{"formula": "Ba3.6Sr0.9Nd9Ti18O54 (ceramic, microwave frequency)", "source": "experimental", "static permittivity": 86.7}
{"formula": "SbSI (283 K)", "source": "experimental", "static permittivity": 2500}
{"formula": "HBO2 (ceramic, HBO2-II, microwave frequency, cold sintered, 94.5% dense)", "source": "experimental", "static permittivity": 4.21}
{"formula": "Ba3MgNb2O9 (ceramic, microwave frequency, sintered with Cu-B oxide aid)", "source": "experimental", "static permittivity": 31}
{"formula": "AlN", "source": "experimental", "static permittivity": 8.9}
{"formula": "NaAlSi2O6(H2O) (analcime, radio frequencies, natural mineral)", "source": "experimental", "static permittivity": 5.88}
{"formula": "KH2PO4 (tetragonal, constant stress, in the basal plane)", "source": "experimental", "static permittivity": 42}
{"formula": "Ba(Zn0.3167Nb0.6333Zr0.05)O3 (Pm-3m, ceramic, disordered cubic perovskite, microwave frequency)", "source": "experimental", "static permittivity": 42}
{"formula": "CuSO4 (anhydrous, 293 K)", "source": "experimental", "static permittivity": 10.3}
{"formula": "Na0.75Cd0.125NbO3 (ceramic, poled ceramic, along poling axis (eps33))", "source": "experimental", "static permittivity": 2000}
{"formula": "Mn3Al2Si3O12 (spessartite garnet)", "source": "experimental", "static permittivity": 7.6}
{"formula": "AlNb3O9 (ceramic, approximate, small-signal, 298 K)", "source": "experimental", "static permittivity": 170}
{"formula": "Ba2NaNb5O15 (orthorhombic, along a, 303 K)", "source": "experimental", "static permittivity": 246}
{"formula": "GaAs0.25Sb0.75 (film, 77 K)", "source": "experimental", "static permittivity": 13.6}
{"formula": "Al2O3 (ruby, Cr-doped 0.05-0.1%, microwave maser crystal)", "source": "experimental", "static permittivity": 10}
{"formula": "Al2O3 (R-3c, sapphire, microwave, in the basal plane)", "source": "experimental", "static permittivity": 9.6}